Reported measurements

Measurements on (PbS)1.18TiS2 (orthorhombic misfit layer, PbS sublattice) yield a unit cell of a = 5.802 Å, b = 5.882 Å, c = 23.413 Å.

Measurements on La3B2N4 (orthorhombic) yield a unit cell of a = 3.629 Å.

By experiment, one obtains for ZrCo2Zn20 (Fd-3m, powder) a unit cell of a = 13.913 Å.

Measurements on Er2WO2.81N2.12 (Fm-3m, powder, defect fluorite) yield a unit cell of a = 5.201 Å.

Measurements on Fe11Ni5Si4 (σ, cubic) yield a unit cell of a = 6.148 Å.

By experiment, one obtains for Ni6Fe2(CO3)(OH)16(H2O)4 (reevesite) a unit cell of a = 6.164 Å, c = 45.54 Å.

Measurements on RuO2 (tetragonal) yield a unit cell of a = 4.49 Å, c = 3.11 Å.

Measurements on PuRh3 (Pm-3m, AuCu3 type) yield a unit cell of a = 4.008 Å.

By experiment, one obtains for AlSb (F-43m, sphalerite, 298 K) a unit cell of a = 6.136 Å.

Measurements on Ca2Al(OH)6NO3(H2O)2 yield a unit cell of a = 5.74 Å, c = 8.6 Å.

By experiment, one obtains for K4P4O12(H2O)2 a unit cell of a = 8.153 Å, b = 8.222 Å, c = 11.154 Å.

Measurements on AgTaO3 (monoclinic perovskite type) yield a unit cell of a = 3.931 Å, b = 3.914 Å, c = 3.931 Å.